Measured properties

When SiC (for B, 2573 K) is measured, the solid solubility is 1.5e+20 per cm³. When SiC (maximum, doped during sublimation growth, for Ge) is measured, the solid solubility is 3e+20 per cm³. Researchers measured Si (maximum, for B, 1523 K) and found that its solid solubility is 5e+20 per cm³. When SiC (P63mc, 4H, maximum, for N) is measured, the solid solubility is 2e+20 per cm³. When Si (maximum, equilibrium solubility limit, for In) is measured, the solid solubility is 8e+17 per cm³. Researchers measured SiC (solubility limit in bulk PVT-grown material, approximate, for V) and found that its solid solubility is 3e+17 per cm³. When Si (intrinsic conductivity at the diffusion temperature, for Mn, 1523 K) is measured, the solid solubility is 1.7e+16 per cm³. Researchers measured SiC (P63mc, 6H, at above 2500 C, for Ta) and found that its solid solubility is 2e+17 per cm³. Researchers measured CdTe (maximum, for Cu, 1070 K) and found that its solid solubility is 1.1e+20 per cm³. When SiC (4H, maximum, for Al) is measured, the solid solubility is 1e+21 per cm³. When Si (maximum, for As, 1423 K) is measured, the solid solubility is 2e+21 per cm³. Researchers measured Ge (for P) and found that its solid solubility is 2e+20 per cm³. Researchers measured Si (for P, 1573 K) and found that its solid solubility is 1.1e+21 per cm³. Researchers measured SiC (for N) and found that its solid solubility is 2e+20 per cm³. When Si (for Tl, 1173 K) is measured, the solid solubility is 4e+17 per cm³. When Ge (maximum, for Ag, 948 K) is measured, the solid solubility is 1e+15 per cm³. When Ge (approximate, for As, 823 K) is measured, the solid solubility is 5e+19 per cm³. When SiC (P63mc, (0001) face, 6H, silicon face, for Al, 2273 K) is measured, the solid solubility is 7e+20 per cm³. Researchers measured Si (for O, 1273 K) and found that its solid solubility is 2e+17 per cm³. When Si (electrically active concentration, for P, 1373 to 1423 K) is measured, the solid solubility is 4.2e+20 per cm³. Researchers measured SiC ((000-1) face, for Ga, 2573 K) and found that its solid solubility is 7e+18 per cm³. When Si (heavily B-doped, 8e19 cm-3, for Co, 973 K) is measured, the solid solubility is 1.5e+13 per cm³. When Ge (maximum, for Au, 1173 K) is measured, the solid solubility is 3e+16 per cm³. Researchers measured Si (maximum, for Ni) and found that its solid solubility is 7e+17 per cm³.